Measured properties

compound & method & exciton binding energy [meV] \\
\hline
ZnS (P63mc, wurtzite, direct, A exciton) & experiment & 40 \\
FeSi2 (film, β, epitaxial on Si(100), 10 K) & experiment & 16 \\